Reported measurements

composition	monoclinic angle β (lab-measured) [°]
ZnAl2(SO4)4(H2O)22 (dietrichite)	100.6
IrSb2 (arsenopyrite, 298 K)	115.5
Li2In2GeS6 (monoclinic)	110.26
GaTe	45.4
CeAsO4 (gasparite, monazite type, natural mineral)	104.69
Na2MoTe4O12	104.38
MgSO4(H2O)4 (starkeyite)	90.89
Na2KMgAl5Si31O72(H2O)18 (ferrierite)	90
Al2Si2O5(OH)4 (dickite)	96.75
Mg5(CO3)4(OH)2(H2O)4 (hydromagnesite)	114.5
NiMnF5(H2O)7 (powder, monoclinic, 298 K)	100.39
NaClO4(H2O)	110.7
FeSbS (gudmundite, B-centred pseudo-orthorhombic eight-molecule cell)	90
NaAl(SiO3)2 (jadeite, 298 K)	107.5
NaFe(SO4)2 (monoclinic)	92.12
Cd(OH)Br (α-Cu(OH)Cl type)	111.8